{"formula": "Pb5(PO4)3Cl (at 589 nm, pyromorphite, mean index)", "source": "experimental", "refractive index": 2.06}
{"formula": "Na4Mn14O27(H2O)9 (at 589 nm, birnessite)", "source": "experimental", "refractive index": 1.73}
{"formula": "CaSnB2O6 (at 589 nm, nordenskiöldine, along c)", "source": "experimental", "refractive index": 1.66}
{"formula": "CuCl (at 1000 nm)", "source": "experimental", "refractive index": 1.924}
{"formula": "Se (hexagonal, absorption-edge study, in the basal plane)", "source": "experimental", "refractive index": 2.5}
{"formula": "MnAl6Si4O17(OH)2 (P21/m, at 589 nm, davreuxite, least principal value)", "source": "experimental", "refractive index": 1.66}
{"formula": "MgO (polycrystal, at 9000 nm)", "source": "experimental", "refractive index": 1.406}
{"formula": "TiO2 (P42/mnm, rutile, pigment average, visible)", "source": "experimental", "refractive index": 2.7}
{"formula": "Na2BaTi2(Si2O7)2 (Ima2, at 589 nm, batisite, middle principal value)", "source": "experimental", "refractive index": 1.732}
{"formula": "NaF (at 486 nm, villiaumite)", "source": "experimental", "refractive index": 1.3285}
{"formula": "K3H(SO4)2 (at 589 nm, greatest principal value)", "source": "experimental", "refractive index": 1.526}
{"formula": "K3Li2Nb5O15 (tungsten bronze, n0)", "source": "experimental", "refractive index": 2.28}